Ir (mostly from very low temperature heat capacity, calorimetric) by measurement -> Debye temperature 420 K
Pd (fit where Cv is about half the Dulong-Petit value, calorimetric) by measurement -> Debye temperature 275 K
U (295 K) by measurement -> Debye temperature 160 K
Zn (from specific heat between 1/3 and 2/3 of theta, calorimetric) by measurement -> Debye temperature 240 K
EuSe (Fm-3m, NaCl type, elastic) by measurement -> Debye temperature 232 K
Na (low temperature, calorimetric) by measurement -> Debye temperature 160 K
Mo2C (α-Mo2C, orthorhombic, carbon ordered, calorimetric) by measurement -> Debye temperature 473 K
RbI (from heat capacity at T near half theta, calorimetric) by measurement -> Debye temperature 115 K
F2 (solid, calorimetric) by measurement -> Debye temperature 78 K
MgO (mostly from very low temperature heat capacity, calorimetric) by measurement -> Debye temperature 890 K
NiSe2 (from liquid-helium-range heat capacity, calorimetric) by measurement -> Debye temperature 297 K
RbF (from elastic constants, elastic) by measurement -> Debye temperature 224 K